{"formula": "K2O2", "source": "experimental", "melting point [K]": 763}
{"formula": "MgSe (Fm-3m, rock salt)", "source": "experimental", "melting point [K]": 1560}
{"formula": "Pt (cubic)", "source": "experimental", "melting point [K]": 2040}
{"formula": "Pd0.603Ag0.397 (solidus)", "source": "experimental", "melting point [K]": 1600}
{"formula": "CoKP3O9 (benitoite type, congruent)", "source": "experimental", "melting point [K]": 1070}
{"formula": "Mg2SiO4 (forsterite)", "source": "experimental", "melting point [K]": 2170}
{"formula": "Re2O7 (orthorhombic)", "source": "experimental", "melting point [K]": 570}
{"formula": "K2CO3 (monoclinic)", "source": "experimental", "melting point [K]": 1170}
{"formula": "HI", "source": "experimental", "melting point [K]": 221}
{"formula": "DyI3", "source": "experimental", "melting point [K]": 1240}
{"formula": "CuFeS2 (I-42d, chalcopyrite)", "source": "experimental", "melting point [K]": 1140}
{"formula": "CdGeP2 (I-42d, chalcopyrite)", "source": "experimental", "melting point [K]": 1050}
{"formula": "SiF4 (cubic)", "source": "experimental", "melting point [K]": 183}
{"formula": "NiTi (Pm-3m, B2)", "source": "experimental", "melting point [K]": 1580}
{"formula": "GeSb4Te7 (reported as congruent)", "source": "experimental", "melting point [K]": 880}
{"formula": "Cu6Gd (incongruent)", "source": "experimental", "melting point [K]": 1160}